Measured properties

compound, source, band gap [eV]
"GaAs (extrapolated to 0 K from fit to measurements, 0 K)", measured, 1.52
Tb4GaSbS9 (orthorhombic), measured, 2.44
"WTe2 (monolayer, 1T', epitaxial, approximate, spin-orbit gap, STS and ARPES)", measured, 0.06
"In4Se3 (orthorhombic, direct)", measured, 0.64
Te2Br (electrical conductivity vs temperature), measured, 0.6
"GaN (F-43m, film, zincblende, film on MgO, Varshni fit extrapolated to 0 K, photoreflectance, 0 K)", measured, 3.3
"Ga2O3 (P63mc, ε (hexagonal), indirect)", measured, 4.5
"ZnSe (F-43m, zincblende)", measured, 2.69
"ZnSe (F-43m, zincblende, direct, 77 K)", measured, 2.82
KTaO3 (La-doped photocatalyst), measured, 3.6
"AlN (P63mc, wurtzite, direct, 298 K)", measured, 6.02
ZnSe (approximate), measured, 2.8
InP (at low temperature), measured, 1.42
"CuInS2 (I-42d, chalcopyrite, 77 K)", measured, 1.55
Ag2Ba6MnSn4S16 (cubic), measured, 2.76
PbGa2S4 (orthorhombic), measured, 2.46